Experimental results

compound, source, refractive index
"Ca3Fe2(SiO4)3 (at 589 nm, garnet)", measured, 1.9
"Pb5(VO4)3Cl (at 589 nm, vanadinite, greatest principal value)", measured, 2.4